Reported measurements

Task: give the experimental result for Fe75B25 (amorphous, 293 K).
Answer: Young's modulus 175.5 GPa